Reported measurements

Experiment gives Yb5Sn3S12 (orthorhombic) a unit cell of b = 11.45 Å, c = 20.2 Å.

Experiments find that AlPO4 (orthorhombic (pseudotetragonal)) has a unit cell of a = 7.099 Å.